Measurements on PbO (polycrystal, 366.5 K) yield a thermal conductivity of 2.1 W/(m K).